Laboratory data

| composition | ordered moment [μB], lab-measured |
|---|---|
| Dy1.2Mo6S8 (rhombohedral, for Dy, 0.07 K) | 8.8 |
| Cr (bcc, for Cr) | 0.4 |
| Rb2CrCl4 (I4/mmm, K2NiF4 type, for Cr, in the basal plane, 4.2 K) | 3.7 |
| Fe (γ, for Fe) | 0.7 |
| TmCuSi (for Tm, along c, 2.1 K) | 6.1 |